By experiment, one obtains for Ba0.9925Er0.0075TiO3 (P4mm, ceramic, tetragonal perovskite) a ferroelectric Curie temperature of 120 °C.

Measurements on BaTiO3 (perovskite, approximate, cubic to ferroelectric transition) yield a ferroelectric Curie temperature of 134 °C.